Laboratory data

composition & method & saturation magnetostriction [10⁻⁶] \\
\hline
Y3Fe5O12 (Ia-3d, garnet, along [111], 296 K) & experiment & -2.9 \\